Values from experiment

- OsO2 (298 K): formation enthalpy (experimental) -294.55 kJ/mol
- Ca2Mg4Al2Si7O22(OH)2 (C2/m, hornblende, 298 K): formation enthalpy (experimental) -12420 kJ/mol
- NaF (298 K): formation enthalpy (experimental) -571 kJ/mol
- (NH4)2PtCl6 (cubic): formation enthalpy (experimental) -984 kJ/mol
- Na2MoCl6 (298 K): formation enthalpy (experimental) -1376 kJ/mol
- NpCl4 (298 K): formation enthalpy (experimental) -984 kJ/mol
- UAs (298 K): formation enthalpy (experimental) -234.3 kJ/mol
- Al3Fe: formation enthalpy (experimental) -112 kJ/mol
- IrSi (298 K): formation enthalpy (experimental) -128 kJ/mol
- N2O5 (hexagonal, 298 K): formation enthalpy (experimental) -43 kJ/mol
- Fe2TiO4 (298 K): formation enthalpy (experimental) -1515 kJ/mol
- AlB12: formation enthalpy (experimental) -201 kJ/mol
- PdH0.59: formation enthalpy (experimental) -10.6 kJ/mol
- HgCl2 (298 K): formation enthalpy (experimental) -230 kJ/mol
- MgTiO3 (298 K): formation enthalpy (experimental) -1571.1 kJ/mol
- Ni0.9Al0.1 (298 K): formation enthalpy (experimental) -15.27 kJ/mol
- S (β (monoclinic), relative to rhombic α sulfur, 298 K): formation enthalpy (experimental) 0.33 kJ/mol
- TiO2 (298.15 K): formation enthalpy (experimental) -939.7 kJ/mol
- Mn(OH)2 (298 K): formation enthalpy (experimental) -701.4 kJ/mol
- LiCl (cubic, 298 K): formation enthalpy (experimental) -408.4 kJ/mol
- CF0.597 (graphite fluoride (C2F)n, 298 K): formation enthalpy (experimental) -101.74 kJ/mol
- Cr3Si (298 K): formation enthalpy (experimental) -138 kJ/mol
- ThCl4 (orthorhombic, 298 K): formation enthalpy (experimental) -1186.6 kJ/mol
- MgSO4(H2O)7 (epsomite): formation enthalpy (experimental) -3384 kJ/mol